Experimental results

Q: What Schottky barrier for electrons has been measured for ZnO ((0001) face, Zn-polar, ideality factor 1.15, with Pt)?
A: 0.93 eV.

Task: give the experimental result for GaAs (after furnace anneal, reacted interface, ideality factor 1.19, with TiSi2).
Answer: Schottky barrier for electrons 0.79 eV

Task: give the experimental result for SiC (P63mc, 4H, n-type, unannealed contact, with Ir).
Answer: Schottky barrier for electrons 1.3 eV

Q: What Schottky barrier for electrons has been measured for GaAs (n-type, after 350 C heat treatment in H2, ideality 1.01, with Au)?
A: 0.86 eV.

Q: What Schottky barrier for electrons has been measured for ZnO (spatial mean of Gaussian barrier distribution, 210-293 K, with Pd)?
A: 1.1 eV.

Task: give the experimental result for SiC (P63mc, 4H, Si face, zero-field barrier, with Ni).
Answer: Schottky barrier for electrons 1.7 eV

Task: give the experimental result for GaAs (film, 1e+16 carriers per cm³, MOCVD-grown GaAs, metal deposited in UHV, with Nd).
Answer: Schottky barrier for electrons 0.76 eV

Q: What Schottky barrier for electrons has been measured for GaAs ((110) face, n-type, cleaved in situ, with Al)?
A: 0.85 eV.

Q: What Schottky barrier for electrons has been measured for GaN (2e+17 carriers per cm³, n-type, with Pt)?
A: 1.1 eV.

Task: give the experimental result for GaAs ((100) face, 1e+17 carriers per cm³, n-type, Au/Pt/Ti contact, as-deposited with evaporation damage, ideality factor 1.4, with Ti).
Answer: Schottky barrier for electrons 0.68 eV

Task: give the experimental result for SiC (P63mc, 6H, n-type, with Mo, 300 K).
Answer: Schottky barrier for electrons 0.7 eV

Q: What Schottky barrier for electrons has been measured for ZnO (N2O plasma treated, ideality factor 1.4, with Pd)?
A: 0.6 eV.

Task: give the experimental result for Si (n-type Si, approximate value, with NiSi).
Answer: Schottky barrier for electrons 0.65 eV

Q: What Schottky barrier for electrons has been measured for SrBi2Ta2O9 (film, 180 nm film, with Pt)?
A: 0.8 eV.

Task: give the experimental result for Si ((001) face, n-type, laterally homogeneous, image-force lowering not corrected, with PtSi).
Answer: Schottky barrier for electrons 0.86 eV

Task: give the experimental result for Si (n-type Si, with HfSi2).
Answer: Schottky barrier for electrons 0.53 eV

Task: give the experimental result for Si (n-type, ~0.5 ohm cm, with Au).
Answer: Schottky barrier for electrons 0.73 eV

Q: What Schottky barrier for electrons has been measured for InP ((110) face, in situ cleaved, n-type, with Al)?
A: 0.3 eV.

Task: give the experimental result for Si ((111) face, 1-2 Å V deposited at room temperature on cleaved (2x1) surface, with V).
Answer: Schottky barrier for electrons 0.67 eV

Task: give the experimental result for SiC (n-type; average where reported values spread, with Cu, 300 K).
Answer: Schottky barrier for electrons 1.3 eV

Q: What Schottky barrier for electrons has been measured for CdS (n-type, vacuum-cleaved surface, with Au)?
A: 0.8 eV.

Q: What Schottky barrier for electrons has been measured for CdS ((10-10) face, no Al interlayer, with Au)?
A: 0.8 eV.

Task: give the experimental result for Si ((100) face, n-type Si, polycrystalline silicide, with CrSi2).
Answer: Schottky barrier for electrons 0.6 eV

Q: What Schottky barrier for electrons has been measured for GaN (n-type, with Ni)?
A: 1 eV.

Task: give the experimental result for SiO2 (amorphous, film, with Ag).
Answer: Schottky barrier for electrons 4.2 eV

Q: What Schottky barrier for electrons has been measured for Si ((100) face, n-type, with Pt)?
A: 0.85 eV.

Task: give the experimental result for Si (n-type, with TiSi2).
Answer: Schottky barrier for electrons 0.58 eV

Q: What Schottky barrier for electrons has been measured for GaAs ((110) face, n-type, clean surface, with Cr)?
A: 0.67 eV.

Q: What Schottky barrier for electrons has been measured for Si (n-type, with W)?
A: 0.68 eV.

Q: What Schottky barrier for electrons has been measured for SiC (6H, n-type, Schottky diode, with Au)?
A: 1.4 eV.

Task: give the experimental result for Si ((100) face, n-type Si, polycrystalline silicide, with OsSi2).
Answer: Schottky barrier for electrons 0.85 eV

Task: give the experimental result for InP (n-type, with Au, 300 K).
Answer: Schottky barrier for electrons 0.49 eV